Laboratory data

CsMnCl3 (R3m, CsMnCl3 I (rhombohedral, 9-layer), mean in MnCl6 octahedra, for Mn-Cl) | experimental | bond length 2.5 Å
FeS (P4/nmm, powder, mackinawite, for Fe-Fe) | experimental | bond length 2.6 Å
OsSi2 (orthorhombic, shortest, from crystal structure data, for Os-Si) | experimental | bond length 2.4 Å
LiBr (Fm-3m, rocksalt, for Li-Br, 293 K) | experimental | bond length 2.8 Å
LaAgOS (P4/nmm, for La-S) | experimental | bond length 3.2 Å
SbCl3 (shortest, one of three bonds, for Sb-Cl) | experimental | bond length 2.3 Å
Mg2SiO4 (Pnma, forsterite, mean of M1 octahedron, for Mg-O) | experimental | bond length 2.1 Å
Al4.5Si1.5O9.75 (Pbam, 3/2-mullite, tetrahedral T*-O2, partly occupied site, average structure, for (Al,Si)-O) | experimental | bond length 1.8 Å
CsVCl3 (CsNiCl3 type, intrachain metal-metal distance, for V-V) | experimental | bond length 3 Å
KXeO3F (shortest of three Xe-O bonds, for Xe-O) | experimental | bond length 1.8 Å
MgSiO3 (Pnma, perovskite, orthorhombic Pbnm, shortest of eight, for Mg-O) | experimental | bond length 2 Å
OsO2 (rutile type, the other two bonds of the octahedron, for Os-O) | experimental | bond length 2 Å
PrSi (Pnma, FeB type, for Si-Si) | experimental | bond length 2.4 Å
SrCr2O7 (P42/nmc, Cr(1), terminal O, for Cr-O) | experimental | bond length 1.6 Å
CaMg(CO3)2 (R-3, dolomite, for Mg-O) | experimental | bond length 2.1 Å
InN (for In-N) | experimental | bond length 2.1 Å
CrS (NiAs type, for Cr-S) | experimental | bond length 2.5 Å
FeS2 (Pa-3, pyrite, for Fe-S) | experimental | bond length 2.3 Å
Mn0.25NbS2 (P63/m, Nb(1) site, undistorted prism, for Nb-S) | experimental | bond length 2.5 Å
BaVS3 (P63/mmc, hexagonal, for V-V) | experimental | bond length 2.8 Å
YCo6Ge6 (P6/mmm, for Y-Co) | experimental | bond length 3.2 Å
ThN (for Th-N) | experimental | bond length 2.6 Å
CrP (MnP type, for Cr-P) | experimental | bond length 2.4 Å
(NH4)2MnF5 (Pnma, four equatorial bonds of elongated octahedron, for Mn-F) | experimental | bond length 1.8 Å